Values from experiment

| compound | linear thermal expansion coefficient [10⁻⁶/K], measured |
|---|---|
| Al2O3 (ceramic, substrate, 298 to 573 K) | 6.8 |
| Mg2Al4Si5O18 (hexagonal cordierite (indialite structure), average over axes, (2a+c)/3, 298 to 912 K) | 2.27 |
| Al2SiO5 (sillimanite, natural sample, along c, 298 to 1273 K) | 4.72 |
| Cu0.9933Sn0.0067 (polycrystal, 1.25 wt% Sn, 293 to 573 K) | 17.8 |
| Fe (polycrystal, pressed and sintered, slightly porous) | 13 |
| CaSO4(H2O)2 (gypsum, along third principal axis of expansion tensor, 313 K) | 29 |
| Ti (polycrystal, isostatically pressed and sintered powder, 95-98% dense, 473 K) | 9.36 |
| Al2O3 (R-3c, α (sapphire), high-temperature limit of fit, well above 200 K up to 374 K, along a) | 6.2 |
| WC | 4.7 |
| Be12Ta (provisional recommended values, ±10%, 1200 K) | 17.3 |
| Nb2AsC (211 MAX phase, along c) | 10.6 |
| Y3Al5O12 (Ia-3d, garnet, Nd-doped) | 6.9 |